## LiYF4 (tetragonal)
Lab-measured results
Knoop hardness: 300 kgf/mm²

## Mo2C (ceramic, 1000 g load, hot pressed, 95.55% dense, 298 K)
Lab-measured results
Knoop hardness: 1300 kgf/mm²

## V (Im-3m, (110) face, bcc, along [001])
Lab-measured results
Knoop hardness: 97 kgf/mm²

## B4C (2 kg load)
Lab-measured results
Knoop hardness: 2070 kgf/mm²

## CdS
Lab-measured results
Knoop hardness: 121 kgf/mm²

## Ca5(PO4)3F (apatite, 0.1 kgf load)
Lab-measured results
Knoop hardness: 431 kgf/mm²

## B (approximate value)
Lab-measured results
Knoop hardness: 3000 kgf/mm²

## Si (300 K)
Lab-measured results
Knoop hardness: 1000 kgf/mm²

## ZnS (grade ZnS(s))
Lab-measured results
Knoop hardness: 250 kgf/mm²

## ZrC
Lab-measured results
Knoop hardness: 2140 kgf/mm²

## SiO2 (amorphous, fused silica, 100 g load)
Lab-measured results
Knoop hardness: 515 kgf/mm²

## Al2SiO4F2 (topaz, 100 g load, natural mineral, random crystal orientation, 298 K)
Lab-measured results
Knoop hardness: 1340 kgf/mm²

## Al2O3 (100 g load)
Lab-measured results
Knoop hardness: 2200 kgf/mm²

## Al2O3 (ceramic, >99% Al2O3, 0.1 kgf load)
Lab-measured results
Knoop hardness: 1930 kgf/mm²

## Al (Fm-3m)
Lab-measured results
Knoop hardness: 32 kgf/mm²

## ZnS (polycrystal, cubic, CVD, hot isostatically pressed, multispectral grade)
Lab-measured results
Knoop hardness: 160 kgf/mm²

## GaAs (F-43m, zincblende)
Lab-measured results
Knoop hardness: 600 kgf/mm²

## MgF2
Lab-measured results
Knoop hardness: 420 kgf/mm²

## AgCl (face centered cubic)
Lab-measured results
Knoop hardness: 9.5 kgf/mm²

## TiC
Lab-measured results
Knoop hardness: 3100 kgf/mm²

## Ir (film, electrodeposited from fused cyanide at 600 C, 100 g load)
Lab-measured results
Knoop hardness: 727 kgf/mm²

## MgAl2O4 (Fd-3m, ceramic, spinel)
Lab-measured results
Knoop hardness: 1300 kgf/mm²

## C ((110) face, diamond, 300 K)
Lab-measured results
Knoop hardness: 11500 kgf/mm²

## LiYF4
Lab-measured results
Knoop hardness: 300 kgf/mm²